formula, source, formation enthalpy [kcal/mol]
"LiH (Fm-3m, rock-salt, approximate value)", experimental, -22
"PbO (α (red), 298 K)", experimental, -52
(NH4)2SO4 (291 K), experimental, -281
NaCN (III), experimental, -21